Rb | experimental | bulk modulus 3.1 GPa
Ti (300 K) | experimental | bulk modulus 106 GPa
Al62Cu25.5Fe12.5 (icosahedral quasicrystal, Murnaghan EOS fit) | experimental | bulk modulus 155 GPa
Pd (fcc) | experimental | bulk modulus 181 GPa
CaSO4 (orthorhombic, Reuss value from single-crystal elastic constants, 298 K) | experimental | bulk modulus 52 GPa
NbS2 | experimental | bulk modulus 57 GPa
Pt | experimental | bulk modulus 288 GPa
RbF (Fm-3m, rocksalt, 293 K) | experimental | bulk modulus 26 GPa
Y (hexagonal) | experimental | bulk modulus 41 GPa
Fe2O3 (R-3c, hematite, isothermal, pressure derivative assumed 4) | experimental | bulk modulus 225 GPa
Yb2O3 (Ia-3, polycrystal, Mn2O3 type, adiabatic, 298 K) | experimental | bulk modulus 144 GPa
KCl (sylvite, isotropic polycrystal average) | experimental | bulk modulus 17 GPa